Values from experiment

| formula | density [g/cm³], lab-measured |
|---|---|
| Cs (263 K) | 1.91 |